Values from experiment

[measured] EuF2 (Fm-3m, fluorite, Hill average of single-crystal constants, 300 K): Poisson's ratio = 0.294
[measured] SrF2 (Fm-3m, fluorite, Hill average of single-crystal constants, 300 K): Poisson's ratio = 0.289
[measured] Y (P63/mmc, hcp): Poisson's ratio = 0.265
[measured] W (673 K): Poisson's ratio = 0.28745
[measured] Ni (polycrystal, hard, 293 K): Poisson's ratio = 0.306
[measured] Cu0.706Zn0.294 (polycrystal, 70/30 brass by weight, 293 K): Poisson's ratio = 0.35
[measured] LiYF4 (laser crystal, rare-earth-doped): Poisson's ratio = 0.33
[measured] La0.8Ca0.2MnO3 (film, epitaxially strained film, from out-of-plane/in-plane strain ratio): Poisson's ratio = 0.38
[measured] TeO2 (tetragonal, Hill average from single-crystal constants, 293 K): Poisson's ratio = 0.303
[measured] Al2O3 (ceramic, 99+% pure): Poisson's ratio = 0.239
[measured] CdTe: Poisson's ratio = 0.4
[measured] V (Im-3m, polycrystal, bcc, powder-sintered, textured): Poisson's ratio = 0.37
[measured] Al (99.99% purity, 293 K): Poisson's ratio = 0.34
[measured] BeO (ceramic, extrapolated to zero porosity, 298 K): Poisson's ratio = 0.17
[measured] TiO2 (ceramic, rutile, fully dense): Poisson's ratio = 0.27
[measured] Cu0.71Zn0.29 (298 K): Poisson's ratio = 0.374